Laboratory data

compound, source, cohesive energy [kJ/mol]
"Np (atomisation enthalpy at 298 K from standard-state element, 298 K)", experimental, 464.8
"Co (atomization enthalpy at 298 K, 298 K)", experimental, 424.7
"Ag (Fm-3m, fcc, standard enthalpy of atomization, 298 K)", experimental, 285
"Ho (enthalpy of sublimation at 298 K, 298 K)", experimental, 300.6
"Xe (solid, sublimation enthalpy at 0 K)", experimental, 15.857
Na (standard enthalpy of atomization), experimental, 107
"Mo (sublimation enthalpy at 298 K, 298 K)", experimental, 664.5
"Mg (P63/mmc, hcp, heat of sublimation)", experimental, 142.1
"Ag (Fm-3m, fcc)", experimental, 284.6
Mo (enthalpy of atomization), experimental, 651
"Na (bcc, standard enthalpy of atomization, 298 K)", experimental, 108
Er (enthalpy of formation of monatomic gas), experimental, 317
Mg (standard enthalpy of sublimation), experimental, 149
Fe (heat of sublimation), experimental, 415.5
"NaOH (enthalpy of atomisation at 298.15 K, 298.15 K)", experimental, 999.75
"Mo (sublimation enthalpy at 298 K, 298 K)", experimental, 659
"Nb (enthalpy of atomisation at 298 K, 298 K)", experimental, 774
As (standard enthalpy of atomisation), experimental, 302.5
"Hf (P63/mmc, α, A3 (hcp), enthalpy of sublimation at 298 K, 298 K)", experimental, 619.2
"Os (atomisation enthalpy at 298.15 K, 298.15 K)", experimental, 791
"Ga (atomisation enthalpy at 298 K, from standard state, 298 K)", experimental, 288.7
Mo (standard enthalpy of atomisation), experimental, 651
"Os (atomisation enthalpy at 298 K, from standard state, 298 K)", experimental, 783
Co (enthalpy of atomisation), experimental, 439
Se (enthalpy of atomisation), experimental, 227.07
"Fe(OH)3 (standard enthalpy of atomisation at 298 K, 298 K)", experimental, 2639.8
"Ni (fcc, standard enthalpy of atomization at 298 K, 298 K)", experimental, 429.3
Cs (standard enthalpy of atomisation), experimental, 76
"Ir (ccp, heat of atomization at 298 K, 298 K)", experimental, 690
"Au (Fm-3m, fcc)", experimental, 365.51
"Ti (enthalpy of atomisation at 298 K, from standard state, 298 K)", experimental, 469.9
Pd (heat of atomization), experimental, 378